Measured properties

- KCl (isotropic average from single-crystal constants, 500 K): shear modulus (lab-measured) 8.4 GPa
- Al (fcc, commercial purity): shear modulus (lab-measured) 26 GPa
- ZnS (F-43m, sphalerite, 298 K): shear modulus (lab-measured) 32 GPa
- W (polycrystal, 293 K): shear modulus (lab-measured) 148 GPa
- Pd77.5Ag6Si16.5 (amorphous): shear modulus (lab-measured) 30 GPa
- Cu (polycrystal, recrystallised electrolytic copper, 293 K): shear modulus (lab-measured) 46 GPa
- MgSiO3 (Pnma, perovskite, 298 K): shear modulus (lab-measured) 177 GPa
- Zn (single-crystal modulus for specimen axis along the given direction, along 41.8 deg from c): shear modulus (lab-measured) 27 GPa
- U: shear modulus (lab-measured) 74 GPa
- CaMgSi2O6 (clinopyroxene, 298 K): shear modulus (lab-measured) 75 GPa
- W (673 K): shear modulus (lab-measured) 151 GPa
- Sc2O3 (cubic, 1923 K): shear modulus (lab-measured) 83 GPa
- Zn (maximum over directions, in the basal plane): shear modulus (lab-measured) 49 GPa
- Ti (commercially pure, 298 K): shear modulus (lab-measured) 45 GPa
- SiO2 (quartz): shear modulus (lab-measured) 39 GPa
- LiAlSi2O6 (spodumene, isotropic average, 298 K): shear modulus (lab-measured) 72 GPa